Laboratory data

compound	superconducting temperature (measured) [K]
Hg0.7Pb0.3Ba2CaCu2O6 ((Hg,Pb)-1212)	130
UNi2Al3	1.06
Ba0.55K0.45BiO3	28
Sr2CuO4	25
FeSe (P4/nmm, β, PbO type, bulk)	8
Ba7.76Si46 (Pm-3n, type I clathrate)	9
YBa2Cu4O8 (orthorhombic)	80
HgBa2CaCu2O6 (Hg-1212, optimum value)	128